Experiments find that CaZn2(PO4)2(H2O)2 (Pmma, scholzite, calculated from unit cell) has a density of 3.14 g/cm³.
Experiment gives CaCO3 (R-3c, calcite, X-ray density, 298 K) a density of 2.712 g/cm³.
Experiments find that Ta2Si (I4/mcm, C16) has a density of 13.5 g/cm³.
Experiments find that Cd (P63/mmc, hcp, 298 K) has a density of 8.6 g/cm³.
Experiments find that NaAl(SO4)2(H2O)12 (alum, 293 K) has a density of 1.675 g/cm³.
Experiment gives MnO (given as specific gravity) a density of 5.4 g/cm³.
Experiments find that NiSe1.04 (NiAs type, 293 K) has a density of 7.26 g/cm³.
Experiments find that KAlAs2O7 (triclinic, calculated from lattice parameters) has a density of 3.712 g/cm³.
Experiment gives Ca2SiO4(H2O)0.67 (C2SH(D)) a density of 2.98 g/cm³.
Experiment gives Hg3O2SO4 (trigonal, experimental density) a density of 8.32 g/cm³.
Experiments find that Ca3GeO5 (triclinic) has a density of 3.55 g/cm³.
Experiment gives BaSnO3 (cubic, calculated from lattice constant) a density of 7.23 g/cm³.